Measured properties

- SiC (P63mc, 4H, n-type, unannealed contact, with Mo): Schottky barrier for electrons (measured) 1.1 eV
- SiC (P63mc, film, (0001) face, 4H, effective barrier, n-type epilayer, ideality factor 1.1, with Ni, 600 K): Schottky barrier for electrons (measured) 2.1 eV
- Si ((111) face, n-type, not corrected for image-force lowering, with Ir): Schottky barrier for electrons (measured) 0.88 eV
- ZnS (with Ag, 300 K): Schottky barrier for electrons (measured) 1.6 eV
- SiC (P63mc, (0001) face, 4H, as deposited, with Ni): Schottky barrier for electrons (measured) 1.4 eV
- SiC (P63mc, (0001) face, 4H, n-type, Si face, with Ti, 300 K): Schottky barrier for electrons (measured) 0.8 eV
- Al0.15Ga0.85N (film, 1e+17 carriers per cm³, with Ti): Schottky barrier for electrons (measured) 1.1 eV
- ZnO ((000-1) face, chemically cleaned, air-exposed, ideality factor 1.1, with Au): Schottky barrier for electrons (measured) 0.69 eV
- GaAs ((100) face, n-type, MBE-grown, c(2x8) starting surface, with Ag): Schottky barrier for electrons (measured) 0.83 eV
- InP ((100) face, 4e+16 carriers per cm³, n-type, chemically etched surface, before annealing, approximate, with Au, 298 K): Schottky barrier for electrons (measured) 0.44 eV
- SiC (P63mc, (0001) face, 4H, Si face, zero-field barrier, with Ti): Schottky barrier for electrons (measured) 1.1 eV
- Ga2O3 (film, 1.8e+16 carriers per cm³, β, HF-treated surface, thermionic emission fit with image-force lowering, with Pt): Schottky barrier for electrons (measured) 1.5 eV
- GaAs (corrected for thermionic-field emission, with W, 298 K): Schottky barrier for electrons (measured) 0.77 eV
- SiC (P63mc, 4H, Si-face, hydrogen-terminated before metallization, with Ti): Schottky barrier for electrons (measured) 0.95 eV
- Si (n-type, effective barrier after annealing at 450 C, with Al): Schottky barrier for electrons (measured) 0.71 eV
- CdTe (with Ag, 300 K): Schottky barrier for electrons (measured) 0.81 eV